Experiment gives Yb2Sn2Se7 (incongruent) a melting point of 850 °C. Experiments find that KIF6 (approximate, with extensive decomposition) has a melting point of 200 °C. Experiments find that Li2ZrF6 has a melting point of 596 °C. Experiments find that Rh has a melting point of 1960 °C. Experiment gives SO2FCl a melting point of -125 °C. Experiments find that CoAl2O4 has a melting point of 1960 °C. Experiment gives PSBr3 a melting point of 38 °C. Experiments find that CsPbPSe4 (orthorhombic) has a melting point of 612 °C.